Reported measurements

In the laboratory, SrFeO3 (Pm-3m, cubic perovskite, for Fe, 4 K) shows a hyperfine field of 331 kOe.
In the laboratory, Mn0.84Fe2.16O4 (for Fe) shows a hyperfine field of 468 kOe.
In the laboratory, Ni (dilute recoil-implanted 19F impurity in Ni host, first of two fields, for F, 290 K) shows a hyperfine field of 18 kOe.
According to lab measurements, Fe0.985Ni0.015 (for Ni, 80 K) has a hyperfine field of 241 kOe.
According to lab measurements, Fe2O3 (γ, tetrahedral site, for Fe, 300 K) has a hyperfine field of 488 kOe.
In the laboratory, FeB (for Fe, 300 K) shows a hyperfine field of 118 kOe.
According to lab measurements, Na5Fe3F14 (γ, 2(a) site, for Fe, 4.2 K) has a hyperfine field of 537 kOe.
According to lab measurements, Ni (at impurity nucleus in host metal, for Mn, 298 K) has a hyperfine field of 293 kOe.
According to lab measurements, Fe5C2 (χ (Hägg carbide), highest-field Fe site, for Fe, 298 K) has a hyperfine field of 222 kOe.
According to lab measurements, Fe7S8 (monoclinic pyrrhotite, six-peak spectrum 4, for Fe, 77 K) has a hyperfine field of 229 kOe.
In the laboratory, GdCr4Al8 (for Gd, 4.1 K) shows a hyperfine field of 172 kOe.
According to lab measurements, FeOOH (powder, goethite, natural, in sedimentary rock, possibly Al/Ti substituted, for Fe, 78 K) has a hyperfine field of 487 kOe.
In the laboratory, CuFeS2 (I-42d, chalcopyrite, for Fe, 300 K) shows a hyperfine field of 350 kOe.
According to lab measurements, Fe2PO5 (I41/amd, β, filled lipscombite structure, Fe(III), second sextet, for Fe, 4.2 K) has a hyperfine field of 510 kOe.
According to lab measurements, Fe5PB2 (component with 23% relative intensity, for Fe) has a hyperfine field of 203 kOe.
According to lab measurements, Fe0.99W0.01 (at dilute 178Hf nuclei from decay of 178W in iron, for Hf, 4.2 K) has a hyperfine field of 606 kOe.
According to lab measurements, Fe3O4 (powder, A site, ferrimagnetic phase in used catalyst, for Fe, 77 K) has a hyperfine field of 493 kOe.
According to lab measurements, FeTiO3 (R-3, polycrystal, ilmenite, Fe2+ site, for Fe, 5 K) has a hyperfine field of 43 kOe.
In the laboratory, Fe30Pd50Si12B8 (amorphous, most probable field, low temperature (80 K or below), for Fe) shows a hyperfine field of 255 kOe.
In the laboratory, TmCu2Si2 (magnetically ordered state, for Tm, 1.5 K) shows a hyperfine field of 4400 kOe.
According to lab measurements, Y0.75Ho0.25Fe2 (for Fe, 300 K) has a hyperfine field of 200 kOe.
In the laboratory, Rb2FeF5 (Pnma, for Fe) shows a hyperfine field of 420 kOe.
According to lab measurements, Cu0.5Ni0.5Fe2O4 (Fd-3m, ceramic, spinel, octahedral B site, for Fe, 79 K) has a hyperfine field of 540 kOe.
According to lab measurements, Ni (61Ni nucleus, for Ni, 298 K) has a hyperfine field of 75 kOe.
In the laboratory, Fe3B (I-4, body-centered tetragonal, Fe3P type, Fe III (8g) site, at 4.2 or 77 K, for Fe) shows a hyperfine field of 242 kOe.
According to lab measurements, Y2Fe17 (P63/mmc, Th2Ni17 type, weighted average over sites, for Fe, 85 K) has a hyperfine field of 297 kOe.
In the laboratory, FeTiO3 (for Fe, 4.2 K) shows a hyperfine field of 47 kOe.
In the laboratory, Co2TiAl (Co site, low temperature, for Co) shows a hyperfine field of 17 kOe.
In the laboratory, Fe74Cr6B20 (amorphous, mean of field distribution, for Fe, 80 K) shows a hyperfine field of 225 kOe.
In the laboratory, FeBr2 (for Fe, 5 K) shows a hyperfine field of 30 kOe.
According to lab measurements, Fe (at interstitial positive muon, not at host nucleus; negative sign; dipolar and Lorentz fields subtracted, for mu+) has a hyperfine field of 11 kOe.
According to lab measurements, Dy (uncertainty 10%, for Dy, 1.4 K) has a hyperfine field of 5900 kOe.